Values from experiment

Co17Yb2 (298 K) by measurement -> saturation magnetisation 1.35 T
DyFeO3 (orthorhombically distorted perovskite) by measurement -> saturation magnetisation 0.01281 T
Fe0.507Co0.471V0.022 by measurement -> saturation magnetisation 2.45 T
Fe2O3 (γ (maghemite)) by measurement -> saturation magnetisation 0.503 T
Y2.97Dy0.03Fe5O12 (polycrystal, garnet, 298 K) by measurement -> saturation magnetisation 0.178 T
Dy (extrapolated to 0 K, 0 K) by measurement -> saturation magnetisation 3.669 T
Ni (Fm-3m, film, fcc, sputtered) by measurement -> saturation magnetisation 0.503 T
Ni0.3Zn0.7Fe2O4 by measurement -> saturation magnetisation 0.402 T
Dy (0 K) by measurement -> saturation magnetisation 3.64 T
Fe16N2 (298 K) by measurement -> saturation magnetisation 2.41 T
Fe (Im-3m, bcc, commercially pure iron, saturation induction) by measurement -> saturation magnetisation 2.15 T
Fe (electrolytic iron, saturation induction Bs) by measurement -> saturation magnetisation 2.15 T
Ni0.22Cu0.2Zn0.58Fe2O4 (ceramic, spinel, 1.0 wt% Bi2O3 and 0.4 wt% Nb2O5 added, sintered at 900 C, not fully dense) by measurement -> saturation magnetisation 0.38519 T
LaCo5 (P6/mmm, CaCu5 type, 298 K) by measurement -> saturation magnetisation 0.91 T
Fe2O3 (γ, maghemite) by measurement -> saturation magnetisation 0.528 T
Fe (saturation flux density) by measurement -> saturation magnetisation 2.15 T
Ni0.266Zn0.66Cu0.09Fe1.968O4 (ceramic, sintered 7 h at 1050 C in air, slightly oxygen deficient (O4-delta)) by measurement -> saturation magnetisation 0.308 T
(MnO)70(Fe2O3)30 (polycrystal) by measurement -> saturation magnetisation 0.255 T
Cu2MnIn (298 K) by measurement -> saturation magnetisation 0.628 T
Fe2O3 (powder, gamma, equiaxed particles) by measurement -> saturation magnetisation 0.471 T
BaFe12O19 (film, magnetoplumbite, field perpendicular to film, sputtered at 350 W, 550 C substrate, along c) by measurement -> saturation magnetisation 0.53312 T
CrO2 (298 K) by measurement -> saturation magnetisation 0.603 T
Y3Fe5O12 (Ia-3d, ceramic, garnet, sintered, over 95% dense) by measurement -> saturation magnetisation 0.175 T
BaNiFe17O27 (P63/mmc, W-type hexaferrite, 293 K) by measurement -> saturation magnetisation 0.346 T